Measured properties

According to lab measurements, Be has a melting point of 1281 °C.
In the laboratory, AuSn (δ) shows a melting point of 419 °C.
According to lab measurements, Pd5Si (congruent, approximate) has a melting point of 835 °C.
According to lab measurements, FeAsS (arsenopyrite, incongruent) has a melting point of 702 °C.
According to lab measurements, Zr has a melting point of 1824 °C.
In the laboratory, Ta2C shows a melting point of 3327 °C.
According to lab measurements, Tl2Se (approximate) has a melting point of 390 °C.
According to lab measurements, UGa3 (Pm-3m, AuCu3 type, incongruent, peritectic decomposition) has a melting point of 1250 °C.
According to lab measurements, ZnCl2 has a melting point of 331 °C.
In the laboratory, Pb2Sb2S5 (incongruent) shows a melting point of 570 °C.
According to lab measurements, Ca3N2 (cubic) has a melting point of 1195 °C.
In the laboratory, In3As2S3Te3 (incongruent) shows a melting point of 425 °C.